Values from experiment

InN (P63mc, wurtzite) by measurement -> bulk modulus 139 GPa
PuS by measurement -> bulk modulus 119 GPa